compound, source, resistivity [μΩ cm]
Fe0.923Si0.077 (nominal 4 wt% Si), lab-measured, 50
Sc (273 K), lab-measured, 59
"Cu (annealed copper standard (IACS), 293 K)", lab-measured, 1.7
Y (298 K), lab-measured, 56
"Pd (printed as conductivity, 273 K)", lab-measured, 10
"U (99.8% pure, 296 K)", lab-measured, 32
Ni3B, lab-measured, 26
"W0.97Re0.03 (polycrystal, 0.5 mm wire, 293 K)", lab-measured, 9.7
Cu0.706Zn0.294 (273 K), lab-measured, 6.7
"Bi (trigonal, in the basal plane, 293 K)", lab-measured, 109
"Ti (α, close-packed hexagonal)", lab-measured, 42
Pb (368 K), lab-measured, 27
Na (bcc), lab-measured, 4.8
Ag, lab-measured, 1.6
"Au0.684Pd0.316 (80 wt% Au, 100 K)", lab-measured, 11
"Sc (electrical conductivity, 273 K)", lab-measured, 53
Fe0.562Ni0.438, lab-measured, 50
"Mo (bcc, 273 K)", lab-measured, 5.2
Bi (273 K), lab-measured, 100
"Sn (printed as conductivity, 273 K)", lab-measured, 10
"Al (99.95%, commercial electric grade, 300 K)", lab-measured, 2.5
"Zn (polycrystal, wrought, 293 K)", lab-measured, 5.9
"Mg (P63/mmc, hcp, 293 K)", lab-measured, 4.4
Cr (400 K), lab-measured, 16
"Cu (conductivity, rounded value, 298 K)", lab-measured, 1.7
"Nb0.733Sn0.267 (vapour-deposited on wire, 300 K)", lab-measured, 70
"Pd2Si (film, typical polycrystalline film, 100-300 nm thick)", lab-measured, 35
Fe0.5124Ni0.4876 (400 K), lab-measured, 44
"Tb (polycrystal, residual resistivity subtracted, 200 K)", lab-measured, 93
Fe (298 K), lab-measured, 10
Cu0.8Ni0.2 (295 K), lab-measured, 26
"Ag (approximate value, 293 K)", lab-measured, 1.6